Experimental results

compound	unit cell (measured)
YbH3 (cubic)	a = 5.19 Å
CsCrP2O7	a = 7.714 Å, b = 9.92 Å, c = 8.359 Å
Pd3Y (Pm-3m, ordered Cu3Au type)	a = 4.076 Å
Li2B4O7	c = 10.286 Å
Cu9Ga4 (cubic)	a = 8.747 Å
Na0.020Si (Fd-3m, powder, type II clathrate)	a = 14.62 Å
CsClO4 (HO5 type (cubic), 513 K)	a = 7.97 Å
CsB2H5O6 (P21/c setting, 298 K)	a = 8.424 Å, b = 11.378 Å, c = 13.16 Å